KFe(MoO4)2 (P-3c1, for K-O) by measurement -> bond length 2.844 Å
ZnO (P63mc, zincite, the single distinct bond of four, for Zn-O) by measurement -> bond length 1.988 Å
(As2O2)(SO4) (As-O-As bridge, longer of two, for As-O) by measurement -> bond length 1.78 Å
AlN (P63mc, wurtzite, for Al-N, 300 K) by measurement -> bond length 1.9 Å
K3Cr(CN)3(O2)2 (P2/c, monoclinic, shortest of three Cr-C distances, for Cr-C) by measurement -> bond length 2.08 Å
Ca2GeO4 (Pnma, olivine type, T-O(3) bond of tetrahedron, for Ge-O) by measurement -> bond length 1.76 Å
Sn3F5Br (mean over 3-coordinate Sn(II), for Sn-F) by measurement -> bond length 2.15 Å
AgF2 (shorter distance in Jahn-Teller elongated octahedron, for Ag-F) by measurement -> bond length 2.07 Å
Si2N2O (shortest of three distinct Si-N bonds, for Si-N) by measurement -> bond length 1.692 Å
Cs (for Cs-Cs) by measurement -> bond length 5.31 Å
Mn0.97V0.03CoSi (Pnma, TiNiSi type, shortest Mn-Mn distance, for Mn-Mn, 298 K) by measurement -> bond length 3.065 Å
RbMnCl3(H2O)2 (Pcca, α, Cl(2) site, for Mn-Cl) by measurement -> bond length 2.531 Å
Ba2Zn2Fe12O22 (R-3m, Y-type hexaferrite, octahedral Fe(1) site, 3a, for Fe-O) by measurement -> bond length 2.012 Å
Au (cF4, for Au-Au, 298 K) by measurement -> bond length 2.884 Å
Cd2P2O7 (P-1, to bridging oxygen of diphosphate, for P-O, 298 K) by measurement -> bond length 1.64 Å
Mn2B (I4/mcm, CuAl2 type, for Mn-B) by measurement -> bond length 2.198 Å
Ag3Mn2Pb4Sb7As4S24 (P21/c, oyonite, shortest at pure Sb site M5, for Sb-S, 293 K) by measurement -> bond length 2.476 Å
TiF3 (mean distance, for Ti-F) by measurement -> bond length 1.97 Å
Ba1.14Mo8O16 (Mo2-Mo2', regular cluster, for Mo-Mo) by measurement -> bond length 2.578 Å
Mg2Zn11 (Mg2Zn11 type, cP39, for Mg-Mg) by measurement -> bond length 3.08 Å
CuF2 (shortest bonds of distorted octahedron, for Cu-F) by measurement -> bond length 1.93 Å
NaH2PO4(H2O) (average P-O bond length, for P-O) by measurement -> bond length 1.552 Å
CsI (CsCl type, for Cs-I) by measurement -> bond length 3.96 Å
Fe2Al8.67O6(OH)2(SiO4)4 (C2/m, staurolite, tetrahedral Fe, for Fe-O) by measurement -> bond length 2.02 Å